Measured properties

composition	heat capacity (experimental) [J/(mol K)]
Fe2O3 (273 K)	99
AgGaGeS4 (Fdd2, 298 K)	169
FeS2 (Pnnm, marcasite, 298 K)	62.43
SiC	27.66
Na0.04Ca0.96Al1.96Si2.04O8 (plagioclase, 273 K)	194
Be (298 K)	17.82
Os (at STP)	24.7
Rb (291 K)	29
ZnCO3 (smithsonite, 298.15 K)	80.05
Ni (polycrystal, fcc, 99.97% min purity commercial nickel, 293 K)	27
Cr2O3 (323 K)	120
Ti	24.8
Li (293 K)	23.54
Pb (298 K)	26.85
Ca2Mg5Si8O22(OH)2 (298 K)	655.5
CeO2 (323 K)	68.1
FeS (pyrrhotite, iron-rich pyrrhotite, 294.91 K)	50.24
Be (mean over range, 273 to 373 K)	16.9
Sn (historical Dulong-Petit data)	25.5
MnS (Fm-3m, alabandite, 298 K)	49.96
CoS (298 K)	47.7
Tl (298 K)	26.4
Pb (293 K)	26.46
C (diamond, mean over 0-100 C, 273 to 373 K)	6.25